[experimental] ZnFe2O4 (spinel, for Zn): activation energy of diffusion = 86 kcal/mol